[measured] Ti: nanoindentation hardness = 4.1 GPa
[measured] Au (contact depth 130 nm, indentation size effect): nanoindentation hardness = 1.4 GPa
[measured] SiO2 (amorphous, fused silica, approximate typical value, 298 K): nanoindentation hardness = 9.2 GPa
[measured] Ni (film, nanocrystalline coating on Al foam, 2 mN load, mean of four positions, line perpendicular to interface): nanoindentation hardness = 4.2 GPa
[measured] TiN (film, patterned coating, 298 K): nanoindentation hardness = 16.01 GPa
[measured] ZnS: nanoindentation hardness = 3.3 GPa
[measured] TiNi (polycrystal, superelastic alloy, averaged over loading rates, 298 K): nanoindentation hardness = 3.2 GPa
[measured] Ni (film, electroplated film on Si, 298 K): nanoindentation hardness = 4.1 GPa
[measured] Cu46.5Zr46.5Al7 (amorphous, as-cast bulk metallic glass): nanoindentation hardness = 7.43 GPa
[measured] TiNi (unimplanted initial state, at 150 nm depth, 298 K): nanoindentation hardness = 2.13 GPa
[measured] SiC (film, 3C, polycrystalline film on Si): nanoindentation hardness = 33.5 GPa
[measured] C (amorphous, film, diamond-like carbon, PLD film at 12 J/cm2, about 67% sp3): nanoindentation hardness = 10.8 GPa